Take the gap of Cs₂ZnGe₃Te₈ to be 1.07 eV.

$E_g$(dirubidium telluride (Rb₂Te)) = 3.3 eV.